Values from experiment

compound	melting point (experimental) [°C]
Zn (approximate)	419